{"formula": "H2SO4(H2O) (monoclinic)", "source": "experimental", "melting point [K]": 281.63}
{"formula": "CoO (approximate)", "source": "experimental", "melting point [K]": 2078}
{"formula": "PbS (Fm-3m, galena)", "source": "experimental", "melting point [K]": 1370}
{"formula": "HgS (black)", "source": "experimental", "melting point [K]": 1098}
{"formula": "Cs11O3", "source": "experimental", "melting point [K]": 326}
{"formula": "Al4.8Li3Cu (R)", "source": "experimental", "melting point [K]": 910}
{"formula": "YF3", "source": "experimental", "melting point [K]": 1428}
{"formula": "Al6Si2O13 (mullite, incongruent)", "source": "experimental", "melting point [K]": 2101}
{"formula": "Ag3Sn", "source": "experimental", "melting point [K]": 753}
{"formula": "NaCl (NaCl type)", "source": "experimental", "melting point [K]": 1074}
{"formula": "Ba", "source": "experimental", "melting point [K]": 998.2}
{"formula": "ZrF4 (β)", "source": "experimental", "melting point [K]": 1205}